Reported measurements

## BaSi2O5 (sanbornite, mean, non-bridging O (bonded to metal), for Si-O)
Experimental results
bond length: 1.6 Å

## Ca3Al2(H4O4)3 (Ia-3d, hydrogarnet, deuterated sample, for O-H)
Experimental results
bond length: 0.95 Å

## SiO2 (low quartz (trigonal, called β in source), for Si-O)
Experimental results
bond length: 1.61 Å

## NbPS (Immm, powder, for Nb-Nb)
Experimental results
bond length: 2.93 Å

## Nb6Cl14 (orthorhombic, centrifugal Cl, longer of two types, for Nb-Cl)
Experimental results
bond length: 3.04 Å

## KCl (for K-Cl, 298 K)
Experimental results
bond length: 3.147 Å

## Hf (hexagonal, for Hf-Hf, 293 K)
Experimental results
bond length: 3.15 Å

## RbCl (for Rb-Cl)
Experimental results
bond length: 3.29 Å